Cu3TaS4 and Sr4Ta2O9 have gaps of 2.75 and 4.81 eV, respectively.